Experimental results

Measurements on BeSO4 (α, 298 K) yield a formation enthalpy of -288.05 kcal/mol.
Measurements on Hg2NOH yield a formation enthalpy of 2.5 kcal/mol.
By experiment, one obtains for AlI3 (298 K) a formation enthalpy of -75.2 kcal/mol.
By experiment, one obtains for BaTe a formation enthalpy of -59 kcal/mol.
Measurements on WSi2 (listed as formation energy, 298 K) yield a formation enthalpy of -22.2 kcal/mol.
By experiment, one obtains for CoI2 (CdI2 type, 298 K) a formation enthalpy of -21 kcal/mol.
Measurements on MnS (α, 298 K) yield a formation enthalpy of -51.01 kcal/mol.
By experiment, one obtains for Yb(IO3)3 (298.15 K) a formation enthalpy of -322 kcal/mol.
Measurements on La(OH)3 yield a formation enthalpy of -345 kcal/mol.
Measurements on SrF2 (Fm-3m, fluorite type, 298 K) yield a formation enthalpy of -290.4 kcal/mol.
By experiment, one obtains for Mg(NO3)2 (298 K) a formation enthalpy of -188.77 kcal/mol.
By experiment, one obtains for TaC (Fm-3m, NaCl type, 298 K) a formation enthalpy of -34.2 kcal/mol.
By experiment, one obtains for LaPb3 (Pm-3m, AuCu3 type, 298 K) a formation enthalpy of -49.18 kcal/mol.
Measurements on SnBr4 (298 K) yield a formation enthalpy of -94.8 kcal/mol.
By experiment, one obtains for NaHSO4 a formation enthalpy of -269.4 kcal/mol.
Measurements on HgO yield a formation enthalpy of -21.5 kcal/mol.